Laboratory data

Si (amorphous, formed by ion implantation, 1-2 at.% H, for H) | measured | activation energy of diffusion 2.26 eV
AlAs (film, AlAs limit of GaAs/AlAs interdiffusion, As-rich anneal, for Ga, 1123 to 1373 K) | measured | activation energy of diffusion 3.6 eV
Fe (bcc, ferromagnetic, near 570 K, for Fe, 570 K) | measured | activation energy of diffusion 2.88 eV
Si (intrinsic, substitutional dopant, for In) | measured | activation energy of diffusion 3.63 eV
Ni (for W) | measured | activation energy of diffusion 3.19 eV
KAlSi3O8 (for O, 623 to 973 K) | measured | activation energy of diffusion 1.11 eV
Cu (for Cu, 1113 to 1253 K) | measured | activation energy of diffusion 2.13 eV
Hf (α, for O, 773 to 2073 K) | measured | activation energy of diffusion 2.2029 eV
ZrC0.85 (for C, 2473 to 3073 K) | measured | activation energy of diffusion 5.3772 eV
Ni (for H, 298 to 673 K) | measured | activation energy of diffusion 0.407 eV
Si (intrinsic doping, inert-ambient term, for B, 1113 to 1473 K) | measured | activation energy of diffusion 3.87 eV
SiO2 (amorphous, water vapour as diffusant, for H2O) | measured | activation energy of diffusion 0.79 eV